Measured properties

CsCl (at 589 nm, cubic, 298 K) | measured | refractive index 1.64
LiAlSi2O6 (at 589 nm, spodumene, least principal value) | measured | refractive index 1.656